{"formula": "AlCrNbSiTiVN6 (film, nominal equimolar metals)", "source": "measured", "hardness [GPa]": 42}
{"formula": "ZrB2 (film)", "source": "measured", "hardness [GPa]": 43}